Measured properties

## K6Sn4Se11(H2O)8 (monoclinic)
Experimental results
unit cell: a = 28.004 Å, b = 9 Å, c = 15.192 Å

## Rb2SbBr6 (Fm-3m, K2PtCl6 type)
Experimental results
unit cell: a = 10.67 Å

## Y4.67(SiO4)3O (P63/m, apatite)
Experimental results
unit cell: a = 9.368 Å, c = 6.735 Å

## TaSe2 (R-3m, 3R, phase reported at Ta excess x 0.03-0.25)
Experimental results
unit cell: a = 3.428 Å, c = 19.1 Å

## Pd4Se (P-421c)
Experimental results
unit cell: a = 5.23 Å

## Cu2ZnGeTe4 (α, tetragonal)
Experimental results
unit cell: a = 5.999 Å

## Ca2Dy8Si6O26 (apatite)
Experimental results
unit cell: a = 9.37 Å, c = 6.81 Å

## K3Ga3Ge7Se20 (monoclinic, 153 K)
Experimental results
unit cell: a = 7.052 Å, b = 39.033 Å, c = 6.949 Å

## MoCl5 (NbCl5 type)
Experimental results
unit cell: a = 17.31 Å, b = 17.81 Å, c = 6.097 Å

## Mn7C3 (oP40, Mn7C3 type)
Experimental results
unit cell: a = 4.546 Å, b = 6.959 Å, c = 11.976 Å

## FeWO4 (ferberite)
Experimental results
unit cell: a = 4.72 Å, b = 5.7 Å, c = 4.96 Å

## Rb0.56Fe2F6 (hexagonal tungsten bronze type)
Experimental results
unit cell: a = 7.36 Å, c = 7.53 Å

## CoZrF6 (ordered ReO3 type, cubic, 298 K)
Experimental results
unit cell: a = 8.021 Å

## SrPt2 (Fd-3m, MgCu2 type)
Experimental results
unit cell: a = 7.761 Å

## CeAl (orthorhombic)
Experimental results
unit cell: a = 9.27 Å, b = 7.68 Å, c = 5.76 Å

## SmCrO3 (orthorhombic)
Experimental results
unit cell: a = 5.367 Å

## CuGaS2 (298 K)
Experimental results
unit cell: a = 5.36 Å

## Rb2MnF4 (I4/mmm, K2NiF4 type, 300 K)
Experimental results
unit cell: a = 4.229 Å

## Ta0.36B0.64 (P6/mmm, AlB2 type, low-boron composition of TaB2 phase)
Experimental results
unit cell: a = 3.097 Å

## TiRh3 (77.5 to 80 at% Rh, annealed 600 to 1630 C)
Experimental results
unit cell: a = 3.815 Å

## Pb5Sb8S17 (plagionite)
Experimental results
unit cell: a = 13.486 Å

## KNbO3 (orthorhombic perovskite)
Experimental results
unit cell: a = 3.971 Å, b = 5.695 Å, c = 5.72 Å

## SnS2 (hexagonal)
Experimental results
unit cell: a = 3.65 Å, c = 5.88 Å

## Pb2Ga2S5 (orthorhombic)
Experimental results
unit cell: c = 11.03 Å